In the laboratory, Tl2Ba2Ca2Cu3O10 (I4/mmm, polycrystal, abrupt transition; varies with synthesis) shows a superconducting temperature of 125 K. In the laboratory, Al shows a superconducting temperature of 1.171 K. In the laboratory, V3Ge (polycrystal) shows a superconducting temperature of 6.1 K. According to lab measurements, CuS (zero magnetic field) has a superconducting temperature of 1.6 K. According to lab measurements, V3Ga has a superconducting temperature of 15.4 K. According to lab measurements, ErRh4B4 (upper transition, zero field; reentrant, normal again below about 0.9 K) has a superconducting temperature of 8.7 K. According to lab measurements, LuMo6Se8 (R-3, Chevrel phase, rhombohedral) has a superconducting temperature of 6.2 K. In the laboratory, CeCoIn5 shows a superconducting temperature of 2.23 K. According to lab measurements, Ce3PtIn11 has a superconducting temperature of 0.32 K. According to lab measurements, Ti0.99965Fe0.00035 (polycrystal, α, onset of transition, homogeneous solid solution) has a superconducting temperature of 0.44 K. According to lab measurements, Nb3Au0.7Pt0.3 (Pm-3n, A15, partly disordered, quenched from 1550 °C) has a superconducting temperature of 10 K. In the laboratory, Ta0.25Nb0.25Hf0.167Zr0.167Ti0.167 (Im-3m, bcc) shows a superconducting temperature of 6.5 K. In the laboratory, HgMg2 shows a superconducting temperature of 0.48 K. According to lab measurements, Th (very pure metal) has a superconducting temperature of 1.37 K. In the laboratory, Li2Pt3B (polycrystal, approximate) shows a superconducting temperature of 2.4 K. In the laboratory, Bi2Sr2CaCu2O8 (Bi 2-1-2-2) shows a superconducting temperature of 85 K. According to lab measurements, CoZr2 (I4/mcm, C16, Al2Cu type) has a superconducting temperature of 6.3 K. In the laboratory, Bi (film, thin film, usually condensed at low temperature) shows a superconducting temperature of 6.17 K. In the laboratory, CaFe0.9Co0.1AsF (1111-type) shows a superconducting temperature of 22 K. According to lab measurements, YBa2Cu3O6.5 (ortho-II, plateau value, oxygen content near 6.5) has a superconducting temperature of 60 K. According to lab measurements, Al5Nb14Ti35V5Zr41 (Im-3m, bcc) has a superconducting temperature of 4.73 K. According to lab measurements, Mo6S8Yb (R-3, Mo6PbS8 type) has a superconducting temperature of 9.2 K. According to lab measurements, N0.73Nb0.95Zr0.05 has a superconducting temperature of 15.42 K. In the laboratory, Cr3Os shows a superconducting temperature of 4.68 K.